SiSn2S4 ($E_g$ = 2.0 eV) is a semiconductor.

Sn3Sb2 is a metal ($E_g$ = 0 eV).

Ba2SnS5's gap is around 2.38 eV.

The valence and conduction bands of Ga4SnSe7 are separated by 2.55 eV.

It takes around 2.4 eV to lift an electron across the gap of BaSnS2.

Na4SnS4's gap is 3.25 eV.